formula & method & unit cell \\
\hline
Lu (hcp) & experiment & a = 3.5 Å, c = 5.55 Å \\
BaO (Fm-3m, sodium chloride structure, 298 K) & experiment & a = 5.52 Å \\
MnSe (α, cF8) & experiment & a = 5.45 Å \\
Mo2Ba(P2O7)2 & experiment & a = 10.81 Å, b = 10.64 Å, c = 9.82 Å \\
LiC6 (P6/mmm, first-stage graphite intercalate) & experiment & c = 3.71 Å \\
SrRuO3 (perovskite, pseudocubic cell) & experiment & a = 3.93 Å \\
Sr1.25La0.5Ba0.25FeMoO6 (Fm-3m, polycrystal, cubic double perovskite) & experiment & a = 7.92 Å \\
Nb4Ga5 & experiment & a = 8.38 Å, c = 17.08 Å \\